compound	refractive index (experimental)
AlSb (at 40000 nm, 300 K)	3.652
Na(NH4)H(PO4)(H2O)4 (at 589 nm, triclinic, greatest principal value)	1.469
KBr (nominal value for infrared window)	1.52
NiCO3(H2O)6 (C2/c, at 589 nm, hellyerite, greatest principal value)	1.549
Ca3Mg(SiO4)2 (at 589 nm, merwinite, greatest principal value)	1.725
K2La(NO3)5(H2O)2 (at 546.1 nm, middle principal value)	1.5456
AlN (film, at 550 nm, sputtered at 60% nitrogen, 298 K)	2.05
Mn2Al12Si7O31(OH)6 (at 589 nm, davreuxite, greatest principal value)	1.686
ZrO2 (average index)	2.2
AgI (at 659 nm, β, in the basal plane, 298 K)	2.184
LiAlSi2O6 (at 589 nm, spodumene, middle principal value)	1.666
MnSiO3 (at 589 nm, rhodonite, least principal value)	1.724